Experimental results

Experiments find that NdTe3 (NdTe3 type) has a unit cell of a = 4.35 Å.
Experiments find that La0.9Ce0.1Ni5 (P6/mmm, CaCu5 type) has a unit cell of a = 5 Å, c = 3.99 Å.
Experiments find that RhSi (B31) has a unit cell of a = 6.36 Å, b = 5.53 Å, c = 3.06 Å.
Experiment gives SOF2 a unit cell of a = 5.25 Å, b = 7.05 Å, c = 14.49 Å.